Reported measurements

When ZnO (film, direct, sputtered at room temperature on polyimide, transmittance) is measured, the optical gap is 3.32 eV.